Values from experiment

[experimental] AuCd (δ): melting point = 627 °C
[experimental] Cs3ZnCl5: melting point = 560 °C
[experimental] Hg (rhombohedral): melting point = -39 °C
[experimental] ZrC: melting point = 3350 °C
[experimental] SeS2: melting point = 100 °C
[experimental] CeO2: melting point = 2397 °C
[experimental] P4S7 (monoclinic): melting point = 312 °C
[experimental] NbF5: melting point = 80 °C
[experimental] Ga6Pr (incongruent): melting point = 465 °C
[experimental] TiIr3 (incongruent, peritectic): melting point = 2115 °C
[experimental] K2TeI6 (α): melting point = 410 °C
[experimental] MgBr2 (P-3m1, CdI2 type): melting point = 710 °C
[experimental] TiCl4: melting point = -24.3 °C
[experimental] V6O13: melting point = 662 °C
[experimental] Al (Fm-3m, fcc, 99.996% purity): melting point = 660.37 °C
[experimental] MgBr2 (hexagonal): melting point = 711 °C